composition, source, core-level binding energy [eV]
"RbF (3p3/2, for Rb)", measured, 238.9
"WO3 (film, 4d5/2, for W)", measured, 247.1
"Zn (3p3/2, relative to Fermi level, for Zn)", measured, 88.6
"I (3d5/2, from valence band top, for I)", measured, 619.3
"La1.85Sr0.15Cu0.96Zn0.04O4 (polycrystal, Zn 2p3/2, approximate, oxygen content nominal, for Zn, 298 K)", measured, 1020.5
"Pd (Pd 3d5/2, for Pd)", measured, 335.3
"Sc (2p3/2 (L3), for Sc)", measured, 399
"Pd0.574Ag0.426 (3d5/2, for Ag)", measured, 367.5
"AlF3 (η (pyrochlore), Al 2s, main component, charge reference C 1s 285 eV, for Al)", measured, 122.4
"In (In 3d, for In)", measured, 443.4
"I (3s1/2, for I)", measured, 1072
"Mo2C (3d5/2, for Mo)", measured, 227.8
"RbCl (2p3/2, for Cl)", measured, 199.1
"Ni70Au30 (4f7/2, for Au)", measured, 83.6
"K3Fe(CN)6 (2p3/2, for Fe)", measured, 709.9
"HfO2 (film, 4f5/2 (higher-energy peak of 4f doublet), film described as fully oxidized HfOx, for Hf)", measured, 18.6
"Li2S (film, 2p, component of mixed surface layer on Li, LiFSI electrolyte, for S)", measured, 160.6
"Mg3Bi2 (1s, relative to Fermi level, for Mg)", measured, 1303.9
"SiO2 (α, Si 2p3/2, for Si)", measured, 103.3
"C (monolayer, graphene, C 1s, on Ni(111), top-fcc domains, lower component of doublet, for C)", measured, 284.5
"Pt0.2Au0.8 (4d5/2, for Pt)", measured, 314
"C3N4 (powder, graphitic, C 1s, C-N-C carbon, for C)", measured, 288.2
"ZrVCr (3d, relative to Fermi level, for Zr)", measured, 178.2
"Mg(PO3)2 (amorphous, O 1s, non-bridging oxygen, fitted component, C 1s referenced, for O)", measured, 532.1
"Ti (film, 2p3/2, metallic Ti0 component, for Ti, 298 K)", measured, 453.7
"RbBr (3s1/2, for Rb)", measured, 321.7
"Ho (4p1/2, for Ho)", measured, 343
"TiO2 (Ti 2p3/2, nanorods, for Ti)", measured, 458.5
"Cu (2p3/2, calibration reference line, for Cu)", measured, 932.6
"Cr (3p1/2, for Cr)", measured, 42.2
"Ni30Au70 (3p1/2,3/2 unresolved, for Ni)", measured, 66
"Ce (4s, for Ce)", measured, 291